As measured, Si (donor, substitutional, ground state 1s(A1), for Bi) is found to have a defect level below the conduction band of 71 meV.
GaN (donor, ion-implanted, for Si) was studied experimentally, and its defect level below the conduction band equals 28 meV.
As measured, GaAs (donor, bulk, approximate, for Si) is found to have a defect level below the conduction band of 5.8 meV.
CuInSe2 (film, donor, for Se vacancy, 4.2 K) was studied experimentally, and its defect level below the conduction band equals 70 meV.